Experiments find that KHg has a superconducting temperature of 0.98 K.
Experiment gives Ta a superconducting temperature of 4.4 K.
Experiment gives Sn a superconducting temperature of 3.6 K.
Experiments find that Th7Fe3 (P63mc) has a superconducting temperature of 1.96 K.
Experiments find that Tc (P63/mmc, hcp) has a superconducting temperature of 7.77 K.
Experiments find that Mg0.70Zn0.20Ga0.10 (amorphous) has a superconducting temperature of 0.146 K.
Experiments find that MoTe2 (monolayer, Td, exfoliated, encapsulated in h-BN) has a superconducting temperature of 7.6 K.
Experiments find that Rh0.24Sc0.76 (composition approximate) has a superconducting temperature of 0.92 K.
Experiment gives Nb3Ge (Pm-3n, A15) a superconducting temperature of 21.8 K.
Experiments find that NbC0.948 has a superconducting temperature of 10.6 K.
Experiments find that Tl2Ba2CuO6 (I4/mmm) has a superconducting temperature of 85 K.
Experiment gives Sc5Re24 (Ti5Re24 type) a superconducting temperature of 2.2 K.
Experiments find that Tl0.5Pb0.5Sr2CaCu2O7 (P4/mmm, tetragonal) has a superconducting temperature of 80 K.
Experiment gives HgBa2CuO4.08 (optimally doped) a superconducting temperature of 98 K.
Experiments find that Ga has a superconducting temperature of 1.103 K.
Experiments find that Hg (β, body-centered tetragonal, metastable phase formed at high pressure) has a superconducting temperature of 3.94 K.
Experiments find that Nd1.85Ce0.15CuO4 (I4/mmm, T' (0201), electron-doped, slightly oxygen-deficient (O4-y, y not stated)) has a superconducting temperature of 24 K.
Experiments find that Ge13Rh4Sc3 (cP40 (Pr3Rh4Sn13 type)) has a superconducting temperature of 1.9 K.
Experiments find that Nb3Au0.7Pt0.3 has a superconducting temperature of 12.5 K.
Experiment gives Zr70Pd30 (amorphous, metallic glass) a superconducting temperature of 2.4 K.
Experiments find that Cs6Mo24Se26 (R-3) has a superconducting temperature of 3 K.
Experiments find that YBa2Cu3O6.37 (midpoint, as quenched, Cu-O chains disordered, p = 0.058 per CuO2) has a superconducting temperature of 13 K.
Experiments find that Ta0.335Nb0.335Sc0.074Mo0.036Zr0.11Ti0.11 (Im-3m, bcc) has a superconducting temperature of 7.5 K.
Experiments find that SmFeAsO0.75F0.25 (1111 type) has a superconducting temperature of 48 K.
Experiment gives CuS2 (Pa-3, pyrite type, superconducting below this temperature) a superconducting temperature of 1.56 K.
Experiments find that YBa2Cu3O7 (twin-roller quenched, annealed in air) has a superconducting temperature of 93 K.
Experiment gives La2.75Ba3.25Cu6O14 (onset, approximate) a superconducting temperature of 55 K.
Experiments find that K2.75Ba0.25C60 (Ba content approximate) has a superconducting temperature of 15 K.
Experiment gives In (film, ultrathin film between insulating layers, cryogenically quenched) a superconducting temperature of 4.5 K.
Experiments find that HfNCl0.7 (β) has a superconducting temperature of 24 K.
Experiments find that Nb3Ge (Pm-3n, A15, rapidly quenched) has a superconducting temperature of 17 K.
Experiment gives Ca12Al14O32 (C12A7 electride, sample with 770 S/cm at room temperature) a superconducting temperature of 0.19 K.